Experiment gives ZnCl2 a heat of fusion of 10 kJ/mol.